Task: give the experimental result for Cr (at 600 nm, polished surface, 293 K).
Answer: reflectance 56 %

Task: give the experimental result for Mg (at 700 nm, polished surface, 293 K).
Answer: reflectance 93.5 %

Task: give the experimental result for Cu5Se4 (at 400 nm, athabascaite, R2, maximum for polarised light).
Answer: reflectance 25.1 %

Task: give the experimental result for Sn (at 589.3 nm, bulk tin).
Answer: reflectance 80 %

Q: What reflectance has been measured for Ge (amorphous, approximate, low-energy limit (photon energy near zero))?
A: 36 %.

Q: What reflectance has been measured for Pb9Sb22S42 (P63, at 640 nm, zinkenite, R1, lower of anisotropic pair)?
A: 34.6 %.

Task: give the experimental result for AgAsS2 (C2/c, at 700 nm, smithite, R2, higher polarised reflectance).
Answer: reflectance 31.4 %

Q: What reflectance has been measured for Ti (at 10000 nm, electron-beam melted, polished, rms roughness 0.18 um, 298 K)?
A: 84.3 %.